compound	bulk modulus (lab-measured) [GPa]
Ca3Al2(SiO4)3 (Ia-3d, grossular garnet, adiabatic, 600 K)	163
Ir (Fm-3m, powder, fcc, P-V-T equation of state fit, 298 K)	360